Measured properties

| compound | melting point [K], measured |
|---|---|
| Se (approximate) | 490 |
| NaHg (incongruent) | 492.2 |
| Na2S (Fm-3m, antifluorite) | 1442 |
| HgI2 (Cmc21, β) | 532 |
| LiCN | 433 |
| NdS | 2400 |
| Pa | 1850 |
| BeO | 2853 |
| FeSb2 (incongruent, peritectic) | 1018 |
| Ar (solid) | 83.8 |
| SiC (incongruent, peritectic) | 3100 |
| NiO | 2172 |
| NaCl | 1073 |
| CdSe | 1580 |
| TaBe12 (tetragonal, melting or decomposition, not distinguished) | 2122 |
| CaB6 | 2505 |
| Fe (bcc) | 1811 |
| H2 (solid, normal hydrogen, triple point) | 13.947 |
| LiReO4 | 692 |
| O2 (γ, triple point) | 54.35 |
| SmPO4 | 2313 |
| Ta | 3251 |
| Al | 934 |
| S | 386 |